Experimental results

HfO2 by measurement -> formation enthalpy -1113.7 kJ/mol
VC0.88 (298 K) by measurement -> formation enthalpy -101 kJ/mol